By experiment, one obtains for Mn2B (tetragonal) a melting point of 1580 °C.
By experiment, one obtains for TiS a melting point of 1780 °C.
By experiment, one obtains for ZnS a melting point of 1857 °C.
Measurements on CeNi (Cmcm, CrB type) yield a melting point of 680 °C.
By experiment, one obtains for Pt (Fm-3m, fcc) a melting point of 1750 °C.
Measurements on SnSe yield a melting point of 854 °C.
Measurements on Mg2Sn yield a melting point of 778 °C.
By experiment, one obtains for CoAl a melting point of 1630 °C.